Measured properties

| composition | density [g/cm³], measured |
|---|---|
| CaAl2Si4O12(H2O)2 (wairakite, monoclinic) | 2.26 |
| Ce (288 to 293 K) | 6.8 |
| MgO (Fm-3m, halite, calculated from molar volume) | 3.58 |
| LaAl4 (rhombic) | 4.167 |
| Pb3Zn3(TeO6)(AsO4)(OH)3 (dugganite) | 6.33 |
| NaFe3Si8O20(OH)2(H2O)5 (C2/m, tuperssuatsiaite, calculated from X-ray cell) | 2.468 |
| SrPd5 (P6/mmm, Cu5Ca type) | 9.266 |
| Ba8Ga16Ge30 (Pm-3n, type-I clathrate) | 5.84 |
| ZrSnTe (tetragonal, calculated from X-ray cell) | 7.826 |
| MgSiO3 (enstatite, 298 K) | 3.2 |
| K2SO4 (Pnma, arcanite) | 2.66 |
| NaCaB5O9(H2O)8 (ulexite, given as specific gravity) | 1.95 |
| NdP5O14 (P21/c) | 3.408 |
| Al6Si2O13 (Pbam, mullite, X-ray density, phase in fly ash sintered at 1200 C) | 3.16 |
| Cu (polycrystal, vacuum-distilled, 293 K) | 8.933 |
| MnTiO3 (R-3, pyrophanite) | 4.54 |
| Sn (white, solid at melting point, 499 K) | 7.184 |
| KNiF3 (Pm-3m, powder, perovskite, X-ray density, 298 K) | 3.978 |
| (NH4)2PtI6 (298 K) | 4.61 |
| Pu2C3 (cubic, theoretical) | 12.7 |
| Os (291 K) | 22.41 |
| CdCr2S4 (Fd-3m, spinel, 298 K) | 4.243 |
| LiBrO3 (298 K) | 3.62 |
| Cu2Ba3Sn3Se10 (monoclinic, calculated from X-ray cell) | 5.384 |